Reported measurements

compound	shear modulus (experimental) [GPa]
AlSb (F-43m, zincblende, isotropic polycrystal average)	31.1
Al (approximate, depends on sample preparation)	26
Sc	28.8
Bi	12.8
W (approximate, depends on sample preparation)	148
Ta	69
Ta2O5 (film, effective C44 of textured sputtered film)	58
KMgF3	48.8
Ti2AlC (211 MAX phase)	118
Ti2SC (211 MAX phase)	125
Zn (293 K)	43.4
Fe (Im-3m, bcc)	87